SnTe (8e+20 carriers per cm³, p-type, 77 K) was studied experimentally, and its electronic permittivity equals 35.9.
As measured, SrO (Fm-3m, NaCl type, square of refractive index extrapolated to infinite wavelength) is found to have an electronic permittivity of 3.31.
As measured, Na0.99Ca0.01Al1.01Si2.99O8 (plagioclase, above 10^12 Hz) is found to have an electronic permittivity of 2.33.
As measured, LiF (low temperature) is found to have an electronic permittivity of 1.93.
As measured, Pb0.61Sn0.39Te (6 K) is found to have an electronic permittivity of 60.
MgO (table mostly at 300 K) was studied experimentally, and its electronic permittivity equals 2.95.
As measured, Al0.15Ga0.85N (film, strained on GaN, along c) is found to have an electronic permittivity of 4.95.
As measured, Na0.43Ca0.57Al1.57Si2.43O8 (plagioclase, at optical frequencies, natural sample) is found to have an electronic permittivity of 2.45.
NaBr (Fm-3m, NaCl structure, 290 K) was studied experimentally, and its electronic permittivity equals 2.6.
ZnS (F-43m, zincblende) was studied experimentally, and its electronic permittivity equals 5.13.
NaF (Fm-3m, NaCl structure, square of refractive index) was studied experimentally, and its electronic permittivity equals 1.74.
Dy2O3 (film, optical region, evaporated thin film) was studied experimentally, and its electronic permittivity equals 3.42.